Values from experiment

HfO2 (film, orthorhombic ferroelectric, approximate value, polycrystalline film) by measurement -> static permittivity 30
Pb3MgNb2O9 (film, perovskite, sol-gel film, far below bulk value) by measurement -> static permittivity 1800
Ba5.3Na0.7Nb8.7Ti1.3O30 (along a, 298 K) by measurement -> static permittivity 336
GaAs (F-43m, zinc blende, 300 K) by measurement -> static permittivity 13.1
Pb3MgNb2O9 (298 K) by measurement -> static permittivity 20000
BaTiO3 (ceramic, poled) by measurement -> static permittivity 1700
Na0.5K0.5NbO3 (ceramic, perovskite, at 10 kHz, 298 K) by measurement -> static permittivity 610
Ca5Ta2Ti0.6Hf0.4O12 (ceramic, at microwave frequency (about 4 GHz)) by measurement -> static permittivity 34
SrTiO3 (ceramic) by measurement -> static permittivity 210
Ba2TbTaO6 (ceramic, microwave) by measurement -> static permittivity 35.5
Al2O3 (R-3c, corundum (α), at 8.5 GHz, in the basal plane) by measurement -> static permittivity 9.39
La0.9Nd0.1NbO4 (ceramic, sintered at 1250 C) by measurement -> static permittivity 20
Nd2BaCuO5 (ceramic, microwave frequency (GHz)) by measurement -> static permittivity 17.6
CuBr (F-43m) by measurement -> static permittivity 8.6
TiO2 (P42/mnm, ceramic, rutile, 1 MHz to 1 GHz, 293 K) by measurement -> static permittivity 80
Ca(Nd0.5Ta0.5)O3 (ceramic, at 9.7 GHz) by measurement -> static permittivity 20
HfO2 (film, 10 nm film on Si, annealed at 450 C, 298 K) by measurement -> static permittivity 20.2
CaLa4Ti4O15 (ceramic, at 7.8 GHz) by measurement -> static permittivity 43.6
LiTaO3 (constant stress (free), along c) by measurement -> static permittivity 45
SiC (P63mc, 4H, at 100 kHz to 1 MHz, in the basal plane, 298 K) by measurement -> static permittivity 9.76
VO2 (monoclinic, semiconducting phase, below the metal-semiconductor transition, along a) by measurement -> static permittivity 24
Ca3CoNb2O9 (ceramic, microwave frequency) by measurement -> static permittivity 29
InP (cubic) by measurement -> static permittivity 12.6
Bi4Ti3O12 by measurement -> static permittivity 140
KTa0.50Nb0.50O3 (film, at 12.5 GHz, 350 nm film on R-plane sapphire) by measurement -> static permittivity 290
InSe (in the basal plane) by measurement -> static permittivity 8.6
Mg2Al4Si5O18 (cordierite, at 1 MHz, 298 K) by measurement -> static permittivity 4.9
SiO2 (amorphous, film, approximate value) by measurement -> static permittivity 3.8
Ba2Ti8.95La0.025Ta0.025O20 (ceramic, microwave frequency) by measurement -> static permittivity 36
Ba2NaNb5O15 (constant strain, along b) by measurement -> static permittivity 205
SmAlO3 (ceramic, at microwave frequency) by measurement -> static permittivity 20
SiO2 (α quartz, mechanically free, along c) by measurement -> static permittivity 4.7